How wide is the band gap in NiBr2? It's 3.5 eV. With a band gap of about 2.7 eV, Hg3Te2Br2 is a semiconductor.